Values from experiment

composition & method & formation enthalpy [kcal/mol] \\
\hline
TlNO3 (298 K) & experiment & -58.01 \\
TlF & experiment & -77.1 \\
CuN3 (azide, 298 K) & experiment & 66.7 \\
Li2SO3 (298 K) & experiment & -281.3 \\
Ba(CNO)2 (298 K) & experiment & -212.1 \\
Mo2C (298 K) & experiment & -10.9 \\
NaBr (298 K) & experiment & -86 \\
MgSO4(H2O)7 (298 K) & experiment & -807.8 \\